formula	density (measured) [g/cm³]
Al2O3 (theoretical full density)	3.97
PmPO4 (calculated from X-ray cell)	5.62
CaB6 (theoretical density)	2.43
NH4NO3 (hexagonal, stable below -18 C, 248 K)	1.71